The band gap is 1.24 eV for Cu₃AsS₄ and 0.4 eV for IrAsSb.